Experimental results

[experimental] Ag0.7Zn0.3 (polycrystal, for Ag, 773 to 973 K): diffusion prefactor D0 = 0.29 cm²/s
[experimental] PbSe (fast diffusion flux, for Na): diffusion prefactor D0 = 5.6e-06 cm²/s
[experimental] Si (intrinsic diffusivity, negatively charged vacancy component, for As): diffusion prefactor D0 = 22.9 cm²/s
[experimental] TiAl (P4/mmm, L1_0, fit below 1470 K, for Ni): diffusion prefactor D0 = 180 cm²/s
[experimental] Ni0.982Mo0.018 (for C, 773 to 1073 K): diffusion prefactor D0 = 1 cm²/s
[experimental] SiO2 (amorphous, film, ion implanted, N2 ambient, As below 5e20 cm-3, for As): diffusion prefactor D0 = 67.25 cm²/s
[experimental] Al (for Sn, 649 to 906 K): diffusion prefactor D0 = 0.84 cm²/s
[experimental] Ti (α, for C, 1009 to 1108 K): diffusion prefactor D0 = 5.06 cm²/s
[experimental] Pb (chemical diffusion, 0-0.12 at% Ag, for Ag, 493 to 558 K): diffusion prefactor D0 = 0.074 cm²/s
[experimental] Tl (hcp, for Au, along c, 363 to 493 K): diffusion prefactor D0 = 2e-05 cm²/s
[experimental] Si (interstitial Fe, for Fe, 1073 to 1343 K): diffusion prefactor D0 = 0.00095 cm²/s
[experimental] Pr (polycrystal, β, for In): diffusion prefactor D0 = 0.096 cm²/s
[experimental] GaAs (Zn-doped, for S, 1173 to 1373 K): diffusion prefactor D0 = 2.6e-05 cm²/s
[experimental] Zn (P63/mmc, hcp, for Cu): diffusion prefactor D0 = 2.1 cm²/s
[experimental] Si (polycrystal, intragrain diffusion, B-doped, for H): diffusion prefactor D0 = 4.2e-05 cm²/s
[experimental] Ti0.98V0.02 (β, chemical interdiffusion, for V, 1173 to 1523 K): diffusion prefactor D0 = 0.006 cm²/s